Experimental results

- W (Im-3m, bcc, average of several determinations, 298 K): unit cell (lab-measured) a = 3.165 Å
- Na0.5Bi0.5Cu3Ti4O12 (Im-3): unit cell (lab-measured) a = 7.412 Å
- BaTiO3 (tetragonal perovskite, 373 K): unit cell (lab-measured) a = 4 Å, c = 4.02 Å
- Nb0.536Zr0.382Ta0.082 (bcc, homogenized): unit cell (lab-measured) a = 3.398 Å
- Ni49.6Mn21.9Ga28.5 (298 K): unit cell (lab-measured) a = 5.84 Å
- ZnSnP2 (I-42d, chalcopyrite, 298 K): unit cell (lab-measured) a = 5.652 Å, c = 11.305 Å
- P4S4 (α): unit cell (lab-measured) a = 9.779 Å, b = 9.055 Å, c = 8.759 Å
- Rb2Mo6S6 (P63/m): unit cell (lab-measured) c = 4.41 Å
- Yb2Pb4S7 (orthorhombic): unit cell (lab-measured) a = 13.63 Å, b = 23.481 Å, c = 4.025 Å
- Ag2F (P-3m1, anti-CdI2 type): unit cell (lab-measured) c = 5.71 Å
- Mg4(OH)2(H2O)2Si6O15(H2O)4 (sepiolite): unit cell (lab-measured) a = 5.28 Å, b = 26.8 Å, c = 13.4 Å
- PtMnSb (F-43m, C1b, bulk): unit cell (lab-measured) a = 6.201 Å
- Ca2ThSi8O20 (I422, ekanite): unit cell (lab-measured) a = 7.483 Å, c = 14.893 Å
- Ce1.2Mo6S8 (ceramic, Chevrel phase): unit cell (lab-measured) a = 9.12 Å, c = 11.47 Å
- MoN (simple hexagonal, 298 K): unit cell (lab-measured) a = 2.866 Å, c = 2.81 Å
- Sr(Mg0.33Nb0.67)O3 (hexagonal ordered perovskite, Ba(Sr0.33Ta0.67)O3 structure): unit cell (lab-measured) a = 5.66 Å, c = 6.98 Å